As measured, Al (fitted from about one third of Debye temperature up to it, resistivity) is found to have a Debye temperature of 395 K.
CsI (Pm-3m, CsCl structure, low-temperature limit, elastic, 0 K) was studied experimentally, and its Debye temperature equals 126 K.